compound, source, density [g/cm³]
Sb, lab-measured, 6.63
"Ca4In2N (tetragonal, X-ray density from lattice parameters)", lab-measured, 3.82
Ag (approximate specific gravity of mineral), lab-measured, 10.5
"Cu3Ba8In4N5 (orthorhombic, from X-ray cell)", lab-measured, 5.941